Measured properties

- Si (polycrystal, dense, fine-grained, typical value, 773 K): thermal conductivity (measured) 45 W/(m K)
- Y (271 K): thermal conductivity (measured) 14.6 W/(m K)
- C (amorphous, 200 K): thermal conductivity (measured) 1.18 W/(m K)
- SiC (ceramic, sintered body): thermal conductivity (measured) 91 W/(m K)
- As2S3 (amorphous, 295 K): thermal conductivity (measured) 0.18 W/(m K)
- Bi0.700Sb0.300 (373 K): thermal conductivity (measured) 8.618 W/(m K)
- Cu (annealed, mean over 20 to 300 K, 20 to 300 K): thermal conductivity (measured) 474 W/(m K)
- Si3N4 (ceramic, post-sintered reaction-bonded, Y2O3 + MgSiN2 additives, 0.01 wt% Al, 298 K): thermal conductivity (measured) 84 W/(m K)